- Al (for Al): activation energy of diffusion (experimental) 123 kJ/mol
- Cu0.67Be0.33 (β, intrinsic diffusion, about 33 at% Be, for Be): activation energy of diffusion (experimental) 121.5 kJ/mol